formula	formation enthalpy (experimental) [kJ/mol]
BaSiO3 (orthorhombic)	-1608
U(SO4)2 (298.15 K)	-2309.6
CaWO4	-1641
TeBr4 (monoclinic)	-209
Ca3Bi2	-481
SrF2 (298 K)	-1217.1
OsS2 (298 K)	-146.4
MgSO4 (298 K)	-1261.8